## Ba(IO3)2(H2O) (C2/c, 298 K)
Measured results
standard entropy: 297 J/(mol K)

## Se (black, 298.15 K)
Measured results
standard entropy: 42.4 J/(mol K)

## U3Sn2 (298 K)
Measured results
standard entropy: 247 J/(mol K)

## TlCl (298 K)
Measured results
standard entropy: 111 J/(mol K)